## Ta (self-diffusion, for Ta)
Experimental results
diffusion prefactor D0: 0.12 cm²/s

## Fe (δ, for Co, 1669 to 1775 K)
Experimental results
diffusion prefactor D0: 5.5 cm²/s

## Sn (for Sn, along [100], 451 to 495 K)
Experimental results
diffusion prefactor D0: 1.4 cm²/s

## Al (for Al, 729 to 916 K)
Experimental results
diffusion prefactor D0: 1.7 cm²/s